formula, source, Poisson's ratio
"Al2O3 (isotropic average from single-crystal constants, 1300 K)", lab-measured, 0.25